composition, source, diffusion prefactor D0 [cm²/s]
"GaAs (for Au, 860 to 1330 K)", measured, 0.001